When BN (hexagonal (hBN), two-dimensional Debye model (T^2 law), fit to low-temperature data, calorimetric) is measured, the Debye temperature is 598 K.

Researchers measured AgCl (fitted to room-temperature data, calorimetric, 298 K) and found that its Debye temperature is 183 K.

When N2 (solid, fit at T near theta/2, calorimetric) is measured, the Debye temperature is 70 K.

When CuInTe2 (I-42d, chalcopyrite, 0 K value, calorimetric) is measured, the Debye temperature is 191 K.

When Pt (calorimetric, 298 K) is measured, the Debye temperature is 220 K.

Researchers measured NbC0.98 (Fm-3m, B1 (NaCl type), calorimetric) and found that its Debye temperature is 546 K.

When Hg (solid, Debye curve fitted where Cm = half of 3R, calorimetric) is measured, the Debye temperature is 100 K.

When Pb (low-temperature limit where available, calorimetric) is measured, the Debye temperature is 107 K.

When AgBr (determined at T about half the Debye temperature, calorimetric) is measured, the Debye temperature is 140 K.

Researchers measured CdTe (cubic, 300 K) and found that its Debye temperature is 162 K.

Researchers measured Cu (elastic) and found that its Debye temperature is 342 K.

Researchers measured Eu (at 0 K, elastic) and found that its Debye temperature is 118 K.